Values from experiment

In the laboratory, Ca (Fm-3m, fcc) shows a Young's modulus of 21 GPa. According to lab measurements, ThO2 (ceramic, hot-pressed, density 9570 kg/m3, 293 K) has a Young's modulus of 224 GPa. According to lab measurements, Ti3Sn0.2Al0.8C2 (polycrystal, 312 MAX phase, 298 K) has a Young's modulus of 268 GPa. According to lab measurements, Mo (Im-3m, bcc) has a Young's modulus of 315 GPa.